Reported measurements

According to lab measurements, Fe (α, bcc, low-temperature limit, calorimetric) has a Debye temperature of 464 K.
According to lab measurements, Zn (average over temperature range of specific-heat data, calorimetric) has a Debye temperature of 240 K.
According to lab measurements, Cu3Au (effective bulk value, high-energy LEED limit, diffraction) has a Debye temperature of 216 K.
According to lab measurements, Ge (Fd-3m, diamond cubic, from low-temperature specific heat, calorimetric) has a Debye temperature of 378 K.